Laboratory data

| composition | cohesive energy [kJ/mol], lab-measured |
|---|---|
| Sm (heat of sublimation) | 206 |
| Ta (standard enthalpy of atomization, 298 K) | 782 |